Measured properties

| compound | linear thermal expansion coefficient [10⁻⁶/K], measured |
|---|---|
| Na (bcc) | 70.6 |
| SiO2 (in the basal plane) | 14.2 |
| ZrC0.65 (298 to 1273 K) | 7.42 |
| C (Fd-3m, diamond, type IIa, 300 K) | 1 |
| AlSb (300 K) | 3.7 |
| Mg2SiO4 (ceramic, forsterite) | 10.5 |
| Al3.92Cr0.50Si1.58O9.79 (mullite, about 10 wt% Cr2O3, along a, 573 to 1273 K) | 3.6 |
| NH4H2PO4 (along c, 298 K) | 4.2 |
| Al2O3 (R-3c, sapphire (α), along a) | 4.2 |
| LaMn0.7Co0.3O3 | 12.5 |
| GaN (average over range, in the basal plane, 300 to 1000 K) | 5.6 |
| LiAlO2 (γ, along c) | 15 |